Experimental results

compound & method & unit cell \\
\hline
CuNd3SnS7 (hexagonal) & experiment & c = 6.01 Å \\
Cr7C3 (P63mc, hexagonal) & experiment & a = 14.01 Å, c = 4.532 Å \\
C (graphite β, rhombohedral, 298 K) & experiment & a = 2.461 Å, c = 10.064 Å \\
Yb (α, fcc) & experiment & a = 5.483 Å \\
La1.85Sr0.15Cu0.9Ni0.1O4 (powder, tetragonal) & experiment & a = 3.781 Å, c = 13.167 Å \\
AgTaO3 (monoclinic perovskite) & experiment & a = 3.931 Å, b = 3.914 Å, c = 3.931 Å \\
CuS (P63/mmc, covelline) & experiment & a = 3.81 Å, c = 16.4 Å \\
HgBa2Ca3Cu4O10 (P4/mmm) & experiment & a = 3.85 Å, c = 18.934 Å \\
TlPbAs3S6 (edenharterite) & experiment & a = 15.465 Å \\
RbMnF3 (Pm-3m, cubic perovskite) & experiment & a = 4.242 Å \\
MgCuAl (P63/mmc, MgZn2 type (C14)) & experiment & a = 5.09 Å, c = 8.35 Å \\
Ba0.5Al3(SO4)2(OH)6 (R-3m, walthierite) & experiment & a = 6.992 Å, c = 34.433 Å \\
Be2W (hP12) & experiment & a = 4.45 Å \\
K4Sn2Se6 (triclinic) & experiment & b = 7.609 Å \\
LaB4 (P4/mbm, UB4 type, 293 K) & experiment & a = 7.325 Å, c = 4.181 Å \\
LaAl4 (I4/mmm, D1_3) & experiment & a = 4.42 Å, c = 10.21 Å \\
Cu5Sn (Im-3m, β, bcc) & experiment & a = 2.981 Å \\
LiBaF3 (perovskite, cubic or pseudocubic perovskite cell) & experiment & a = 3.996 Å \\
Ti34Mn50V11Zr5 (P63/mmc, C14 Laves) & experiment & a = 4.91 Å, c = 8.061 Å \\
Cs6C60 (powder, bcc) & experiment & a = 11.79 Å \\
Ce (β, hP4, phase stable below 263 K) & experiment & a = 3.673 Å, c = 11.802 Å \\
Co (hcp) & experiment & a = 2.51 Å, c = 4.07 Å \\
Mg0.25Mn0.75Fe2O4 (Fd-3m, ceramic, spinel, quenched from 1000 C) & experiment & a = 8.479 Å \\
V0.1Nb0.9C & experiment & a = 4.427 Å \\